{"formula": "K2CO3", "source": "measured", "heat of fusion [kJ/mol]": 28}
{"formula": "Nd (β)", "source": "measured", "heat of fusion [kJ/mol]": 7.2}